Measured properties

- NH4NO3 (α, tetragonal, low-temperature phase, measurement temperature uncertain): density (lab-measured) 1.71 g/cm³
- Ge22As20Se58 (amorphous): density (lab-measured) 4.4 g/cm³
- SiO2 (amorphous, film, deposited from SiCl4 with H2-CO2 at 1220 C): density (lab-measured) 2.31 g/cm³
- Fe60Ni15P16B6Al3 (amorphous): density (lab-measured) 7.22 g/cm³